Values from experiment

compound, source, unit cell
"Tl2Ba2CuO6 (Tl-2201, self-flux grown, nominal oxygen content)", experimental, c = 23.2 Å
"Pb0.5Fe3(SO4)2(OH)6 (plumbojarosite, trigonal)", experimental, a = 7.306 Å
PbBi4Te4S3 (clogauite-24H), experimental, "a = 4.278 Å, c = 46.9 Å"
"Mn2VAl (Fm-3m, L2_1)", experimental, a = 5.932 Å
TiO2 (tF12), experimental, a = 3.79 Å
"Na9.36Si136 (Fd-3m, powder, type II clathrate)", experimental, a = 14.62 Å
"MnSi (P213, FeSi type)", experimental, a = 4.557 Å
"EuBa2Cu3O6 (tetragonal, oxygen-deficient)", experimental, "a = 3.883 Å, c = 11.814 Å"